Reported measurements

## Na4P2O7
Experimental results
melting point: 994 °C

## W5Si3 (approximate)
Experimental results
melting point: 2400 °C

## K0.4Na1.6SO4 (solid solution at melting-curve minimum)
Experimental results
melting point: 830 °C

## KAlSi3O8 (orthoclase, incongruent, to leucite plus liquid)
Experimental results
melting point: 1150 °C